Experimental results

| compound | hole mass [m_e], measured |
|---|---|
| AlSb (light holes) | 0.12 |
| GaP (heavy holes) | 0.67 |
| CrSi2 (P6222, C40, along c) | 5 |
| Ge (density-of-states (averaged over bands)) | 0.37 |
| Ge (Fd-3m, diamond, light holes, 300 K) | 0.043 |
| PbS (halite, density-of-states) | 0.1 |
| GaSb (heavy holes, 298 K) | 0.28 |
| PtSb2 (Pa-3, pyrite, conductivity, 360 K) | 1 |